Experiments find that DyFe11Ti (I4/mmm, ThMn12 type, 4.2 K) has a saturation moment per atom of 0.746 μB.
Experiment gives Ni2Mn1.352In0.648 (cubic, at 5 T, 5 K) a saturation moment per atom of 1.49 μB.
Experiments find that Mn1.5CrTi0.5O4 (Fd-3m, spinel, approximate value, 4.2 K) has a saturation moment per atom of 0.151 μB.
Experiment gives ErAl1.76Ni0.24 (4.2 K) a saturation moment per atom of 2.38 μB.
Experiments find that Pr0.5Ca0.5MnO3 (perovskite, field-induced ferromagnetic phase above 25 T, extrapolated to zero field; ground state antiferromagnetic, 1.4 K) has a saturation moment per atom of 0.68 μB.
Experiment gives MnCoGeB0.05 (P63/mmc, Ni2In type) a saturation moment per atom of 0.911 μB.
Experiments find that GdCo11.5Fe0.5B6 (R-3m, at 10 T, 17 K) has a saturation moment per atom of 0.0684 μB.
Experiments find that MgFe2O4 (spinel, cation distribution Mg0.1Fe0.9[Mg0.9Fe1.1]O4, 0 K) has a saturation moment per atom of 0.157 μB.